PbI2 (along a, 453 to 643 K) | lab-measured | activation energy of ionic conduction 0.38 eV
Ba(N3)2 (along c, 343 to 383 K) | lab-measured | activation energy of ionic conduction 0.41 eV
PbI2 (partial conductivity of iodide ions, for I, 423 to 648 K) | lab-measured | activation energy of ionic conduction 0.4059 eV
Zr0.88Ca0.12O1.88 (for O) | lab-measured | activation energy of ionic conduction 1.09 eV
AgCl (extrinsic, low-temperature range) | lab-measured | activation energy of ionic conduction 0.39 eV
RbCl (near melting point, for Rb) | lab-measured | activation energy of ionic conduction 2.12 eV
LiBr (low-temperature range, from ln(sigma) vs 1/T, 303 to 573 K) | lab-measured | activation energy of ionic conduction 0.5558 eV
KCl (Fm-3m, NaCl structure, cation part of two-term fit, for K) | lab-measured | activation energy of ionic conduction 1.84 eV
LiI (Fm-3m, for Li) | lab-measured | activation energy of ionic conduction 0.43 eV
Ce0.82Dy0.155Sr0.025O2 (ceramic, grain conductivity, sintered at 1200 C, oxygen-deficient, for O, 523 to 773 K) | lab-measured | activation energy of ionic conduction 0.86 eV
Li0.5La0.5TiO3 (amorphous, film, PLD film, 1.2 um thick, for Li) | lab-measured | activation energy of ionic conduction 0.28 eV
CeO2 (Fm-3m, fluorite, extrinsic, lightly Y2O3-doped, bulk dc conductivity, for O) | lab-measured | activation energy of ionic conduction 0.85 eV
Gd1.9Ca0.1Ti2O6.95 (Fd-3m, pyrochlore, for O) | lab-measured | activation energy of ionic conduction 0.63 eV
NaBr (intrinsic, 873 to 1003 K) | lab-measured | activation energy of ionic conduction 1.67 eV
(ZrO2)0.88(CaO)0.12 (Fm-3m, fluorite, for O) | lab-measured | activation energy of ionic conduction 1.1 eV
Ce0.8Sm0.15Ca0.05O1.875 (ceramic, total conductivity, for O) | lab-measured | activation energy of ionic conduction 0.91 eV
Ag2S (α, high-temperature phase, above 179 C, for Ag) | lab-measured | activation energy of ionic conduction 0.05 eV
KAlSi3O8 (orthoclase, high-temperature branch above the conductivity kink, for K, 773 to 1073 K) | lab-measured | activation energy of ionic conduction 0.87 eV
KHF2 (polycrystal, β, 468 to 498 K) | lab-measured | activation energy of ionic conduction 0.91 eV
Na0.40Bi0.60F2.20 (for F) | lab-measured | activation energy of ionic conduction 0.46 eV
La0.9Sr0.1Ga0.7In0.1Mg0.2O2.85 (ceramic, cubic perovskite, from total electrical conductivity, for O) | lab-measured | activation energy of ionic conduction 1.09 eV
Li3InCl6 (for Li) | lab-measured | activation energy of ionic conduction 0.35 eV
Cu4RbCl3I2 (for Cu) | lab-measured | activation energy of ionic conduction 0.15 eV
NaF (polycrystal, 603 to 1263 K) | lab-measured | activation energy of ionic conduction 1.42 eV